| Crystal | Forbidden gap (eV) |
|---|---|
| La5Rh4 | 0 |
| RhV3 | 0 |